The bandgap of Rh3Y7 is 0 eV, as it is metallic.

CeRh3B2 has no bandgap: it is a metal.

CaRh2 is a metallic conductor, and has no bandgap.

LaRhSi is a metal ($E_g$ = 0 eV).